{"formula": "Bi2Sr2Ca0.6Y0.4Cu2O8.29 (Bi-2212)", "source": "experimental", "superconducting temperature [K]": 64}
{"formula": "SrPt2Sb2 (polycrystal, possible derivative of CaBe2Ge2 type, structure unresolved)", "source": "experimental", "superconducting temperature [K]": 2.1}
{"formula": "PbTl2", "source": "experimental", "superconducting temperature [K]": 3.8}
{"formula": "Pb0.18Bi0.82 (amorphous)", "source": "experimental", "superconducting temperature [K]": 6.7}